Laboratory data

Experiments find that Hg (R-3m, α-Hg, for Hg-Hg) has a bond length of 2.99 Å.
Experiments find that KAl3Si3O10(OH)2 (muscovite, mean over octahedral Al-O,OH, for Al-O) has a bond length of 1.955 Å.